LiI(H2O)2 (mean over temperature range, 277 to 346 K) by measurement -> heat capacity 32.9 cal/(mol K)
Fe2O3(H2O)3 (constant value given for the temperature range, 286 to 373 K) by measurement -> heat capacity 47.8 cal/(mol K)
K2S (298 K) by measurement -> heat capacity 18.193 cal/(mol K)
Na (293.7 K) by measurement -> heat capacity 6.29 cal/(mol K)